Reported measurements

Cd5(PO4)3F (apatite) by measurement -> unit cell a = 9.3 Å, c = 6.63 Å
K0.54Sn3.54Bi11.46Se21 (monoclinic) by measurement -> unit cell a = 31.91 Å, b = 4.146 Å, c = 17.311 Å
Ca3TiMgGe3O12 (garnet) by measurement -> unit cell a = 12.35 Å
Zr5Si3 (P63/mcm, Mn5Si3 type) by measurement -> unit cell a = 7.87 Å, c = 5.547 Å
BI3 (P63/m, BCl3 type) by measurement -> unit cell a = 7 Å
YBa2Cu3O6.58 (ortho-II) by measurement -> unit cell c = 11.729 Å
TiCl3 (P3112, hexagonal P3_112) by measurement -> unit cell a = 6.14 Å, c = 17.4 Å
HfB (Fm-3m, NaCl type) by measurement -> unit cell a = 4.62 Å
NiCl2(H2O)4 (tetragonal) by measurement -> unit cell a = 6.62 Å, c = 13.23 Å
Bi12FeTi7NbO36 by measurement -> unit cell a = 5.416 Å, b = 5.45 Å, c = 32.92 Å
Po (simple cubic, 263 K) by measurement -> unit cell a = 3.345 Å
TiS2 (pristine layered TiS2 before intercalation) by measurement -> unit cell c = 5.69 Å
Mn (I-43m, α, 298 K) by measurement -> unit cell a = 8.895 Å
Ru7B3 (P63mc, Ru7B3 type) by measurement -> unit cell a = 7.47 Å, c = 4.71 Å
Li8Au3Si5 (fcc) by measurement -> unit cell a = 6.03 Å
ZrC (fcc, pyrolytic deposit) by measurement -> unit cell a = 4.68 Å